Task: give the experimental result for SiO2 (quartz).
Answer: piezoelectric coefficient d14 -0.72 pC/N

Task: give the experimental result for La3Ga5.5Ta0.5O14 (Ca3Ga2Ge4O14 type).
Answer: piezoelectric coefficient d14 -4.32 pC/N

Task: give the experimental result for La3Ga5.5Nb0.5O14.
Answer: piezoelectric coefficient d14 -5.55 pC/N

Q: What piezoelectric coefficient d14 has been measured for NaBrO3 (opposite sign convention or handedness)?
A: 2.7 pC/N.